{"formula": "GaAs0.6P0.4 (direct, approximate value)", "source": "experimental", "band gap [eV]": 1.9}
{"formula": "AlN (P63mc, film, wurtzite, epitaxial, pulsed laser deposited)", "source": "experimental", "band gap [eV]": 6.1}
{"formula": "PbSe (halite, 0 K)", "source": "experimental", "band gap [eV]": 0.14}
{"formula": "Si (low temperature band edge)", "source": "experimental", "band gap [eV]": 1.17}
{"formula": "NiO (charge-transfer gap from combined photoemission and inverse photoemission, XPS and BIS)", "source": "experimental", "band gap [eV]": 4.3}
{"formula": "In2S3 (film, 30 nm buffer layer in solar cell)", "source": "experimental", "band gap [eV]": 2.7}
{"formula": "CdSe (P63mc, wurtzite)", "source": "experimental", "band gap [eV]": 1.8}
{"formula": "GaAs (direct, 300 K)", "source": "experimental", "band gap [eV]": 1.42}
{"formula": "Si (300 K)", "source": "experimental", "band gap [eV]": 1.12}
{"formula": "Sm2Ti2S2O5 (approximate value)", "source": "experimental", "band gap [eV]": 2.0}
{"formula": "Na2W4O13", "source": "experimental", "band gap [eV]": 3.1}
{"formula": "BaAl2S4 (cubic)", "source": "experimental", "band gap [eV]": 4.1}
{"formula": "AgNbO3 (approximate)", "source": "experimental", "band gap [eV]": 2.8}
{"formula": "Si (intrinsic, 300 K)", "source": "experimental", "band gap [eV]": 1.11}
{"formula": "LiCl (approximate value)", "source": "experimental", "band gap [eV]": 9.5}
{"formula": "SiC (6H, indirect, 0 K)", "source": "experimental", "band gap [eV]": 2.92}